Experimental results

| formula | unit cell, experimental |
|---|---|
| ZnTiO3 (R-3, powder, ecandrewsite (ilmenite type)) | a = 5.08 Å, c = 13.92 Å |
| Fe2TiO4 (Fd-3m, powder, spinel) | a = 8.54 Å |
| Ni10P3Sn5 (T3, triclinic, annealed at 850 C) | a = 6.44 Å, b = 8.38 Å, c = 10.06 Å |
| AlAuTi (P63/mmc, InNi2 type, annealed at 500 C, quenched) | a = 4.41 Å, c = 5.83 Å |
| Cu2O (film, approximate, sputtered film) | a = 4.2 Å |
| Mn2CuAl12 (orthorhombic) | b = 24.06 Å, c = 12.48 Å |
| SnNLa3 (Pm-3m, cubic antiperovskite) | a = 5.09 Å |
| Lu5Rh4Ge10 (P4/mbm, Sc5Co4Si10 type) | a = 12.85 Å, c = 4.21 Å |
| CaF2 (after shock compression, metastable) | a = 5.46 Å |
| Mg2Al3 (Fd-3m, β) | a = 28.24 Å |
| AgLuTe2 (trigonal, CuScS2 type) | a = 4.28 Å, c = 6.99 Å |
| Na0.49Ca0.51Al1.51Si2.49O8 (plagioclase, natural, triclinic) | a = 8.18 Å, b = 12.86 Å, c = 7.11 Å |